Experiments find that Ca2B14O20(OH)6(H2O)5 (P21/c, ginorite, measured specific gravity) has a density of 2.1 g/cm³.